Reported measurements

composition	unit cell (lab-measured)
CaLi(PO3)3	a = 6.96 Å, b = 7.38 Å, c = 6.72 Å
KPu2F9 (orthorhombic)	a = 8.56 Å, b = 6.95 Å, c = 11.33 Å